Laboratory data

In the laboratory, Tl2Ba2Ca2Cu3O10 (polycrystal, 3d5/2, for Ba) shows a core-level binding energy of 779.2 eV. In the laboratory, ZnTe (3p3/2, for Zn) shows a core-level binding energy of 88.7 eV.